Reported measurements

| composition | Néel temperature [K], experimental |
|---|---|
| Tm (P63/mmc, hcp, paramagnetic to c-axis modulated) | 57 |
| Gd0.5Er0.5Cr0.6Mn0.4O3 (Cr sublattice ordering, canted antiferromagnet, 100 Oe) | 86.02 |
| Nd | 20.75 |
| MnGa2S4 (C2/c, alpha, monoclinic) | 23.5 |
| Bi2Fe4O9 | 264 |
| HoPd2Si2 | 21 |
| MnIn0.4Cr1.6S4 | 18 |
| Mn0.87Pd0.13 (approximate) | 395 |
| TbFeO3 | 652 |
| LuVO3 (V sublattice ordering) | 96.8 |
| FeNH4(SO4)2(H2O)12 | 0.026 |
| CuFeCl4 | 20.5 |
| MnRhAs | 229 |
| Cu3Er(SeO3)2O2Cl (Pmmn, powder, francisite) | 35 |
| FeCl2 (anhydrous) | 23.5 |
| Pr0.925Gd0.075Ba2Cu3O6.9 (ordering of Pr moments, onset of magnetic line broadening, oxygen-rich, approximate) | 16 |
| PrBa2Cu3O6.3 (powder, Pr sublattice ordering) | 14 |
| Mn1.07Ni0.93 | 1013 |
| U3Cu3Sn4 (I-43d, polycrystal, Y3Au3Sb4 type) | 14 |
| La0.38Eu0.29Ca0.33MnO3 (Pnma, polycrystal, orthorhombic Pbnm, approximate) | 48 |
| Ca2Fe2O5 | 730 |
| K2CoF4 | 107 |
| Fe3Al2Si3O12 (Ia-3d, almandine garnet) | 7.5 |
| V5S8 (powder) | 28 |